compound	magnetic order (measured)
MnPS3 (exfoliated 2D crystals)	antiferromagnetic
FeTe (B10, Te-deficient, about FeTe0.8 to FeTe0.9)	antiferromagnetic
Ce(Pt0.95Pd0.05)6Al3 (polycrystal)	antiferromagnetic
YFe11Ti (I4/mmm, ThMn12 type)	ferromagnetic
Nd (sinusoidal)	antiferromagnetic
Ga0.93Mn0.07As (film, annealed 50 nm epitaxial layer on GaAs, hysteresis at 4 K)	ferromagnetic
ZnFe2O4 (Fd-3m, normal spinel, annealed)	antiferromagnetic
Bi0.18Ca0.82MnO3 (perovskite, C-type, spins along c)	antiferromagnetic